Reported measurements

| composition | formation enthalpy [kJ/mol], experimental |
|---|---|
| Cu2O (cubic) | -171 |
| Fe(OH)3 (298 K) | -823 |
| K2CrO4 (298 K) | -1382.8 |
| Mn(NO3)2 (298 K) | -576.26 |
| InAs (298 K) | -56.8 |
| MnO2 | -518.9 |
| MoS2 (298 K) | -275 |
| Sm2O3 (cubic, 298 K) | -1827.4 |